As measured, Zn3P2 (tetragonal) is found to have a hole mobility of 20 cm²/(V s).

As measured, CdTe (F-43m, zincblende, approximate, highest reported value, Hall, 300 K) is found to have a hole mobility of 60 cm²/(V s).